Reported measurements

compound & method & heat of fusion [kJ/mol] \\
\hline
U & experiment & 8.52 \\
Cs & experiment & 2.14 \\
CuCl & experiment & 10.96 \\
FeCl3 & experiment & 43.095 \\
As2O3 & experiment & 18.41 \\
Ta2O5 & experiment & 120 \\
Na3AlF6 (cryolite) & experiment & 115.6 \\
ZnSeO3 & experiment & 46.4 \\
B2O3 & experiment & 22.19 \\
Mn & experiment & 12.1 \\
CaAl2O4 & experiment & 102.5 \\
Fe (δ) & experiment & 13.8 \\
FeCl3 & experiment & 43.1 \\
KOH (cubic) & experiment & 9.37 \\
Sn & experiment & 6.987 \\
NH4HSO4 & experiment & 14.27 \\